Values from experiment

In the laboratory, NH4F (solid, 298 K) shows a standard entropy of 72 J/(mol K).
According to lab measurements, FeO (Fm-3m, wüstite, actual composition about Fe0.95O, 298.15 K) has a standard entropy of 60.75 J/(mol K).
In the laboratory, Se (hexagonal) shows a standard entropy of 42.42 J/(mol K).
In the laboratory, Se (298 K) shows a standard entropy of 42 J/(mol K).